Measured properties

Researchers measured LaO0.5F0.5BiS2 (P4/nmm, polycrystal, ZrCuSiAs type, onset, optimum, high-pressure synthesised sample) and found that its superconducting temperature is 10.6 K. When Bi4O4S3 (onset) is measured, the superconducting temperature is 9 K.